Measured properties

KTaO3 (perovskite, for K-O) by measurement -> bond length 2.82 Å
Ca6(SiO4)(Si3O10) (kilchoanite, average over silicate tetrahedra, for Si-O) by measurement -> bond length 1.647 Å
Ba3Si4Nb6O26 (P-62m, for Si-O) by measurement -> bond length 1.599 Å
Yb2PdGe3 (P63/mmc, Lu2CoGa3 type, for Ge-Pd) by measurement -> bond length 2.45 Å
CsSc0.70Cl3 (P63/mmc, CsNiCl3 type, for Sc-Sc) by measurement -> bond length 3.0244 Å
SrFe(CN)5NO(H2O)4 (C2/m, for Fe-C) by measurement -> bond length 1.94 Å
Hg4(AsF6)2 (longer bond within Hg4 2+ cation, for Hg-Hg) by measurement -> bond length 2.62 Å
AuSe (C2/m, α, linearly coordinated Au(I) site, approximate, for Au-Se) by measurement -> bond length 2.4 Å
Zr (Im-3m, β, bcc, for Zr-Zr) by measurement -> bond length 3.126 Å
S8(AsF6)2 (average over distorted AsF6 ions, for As-F) by measurement -> bond length 1.67 Å
Na3(CrMo6O24H6)(H2O)8 (P-1, shortest bond at Na(2) site, for Na-O) by measurement -> bond length 2.347 Å
Th6Mn23 (Fm-3m, Th6Mn23 type, for Th-Mn) by measurement -> bond length 3.08 Å
MnTiO3 (R3c, LiNbO3 type (MnTiO3 II), shorter of two sets of three, for Ti-O) by measurement -> bond length 1.865 Å
FeSe (P63/mmc, NiAs type, for Fe-Se) by measurement -> bond length 2.55 Å
K2MnO4 (Pnma, for Mn-O) by measurement -> bond length 1.659 Å
Ho6Co2Ga (Immm, oI36-Ho6Co2Ga type, for Ga-Ho) by measurement -> bond length 2.94 Å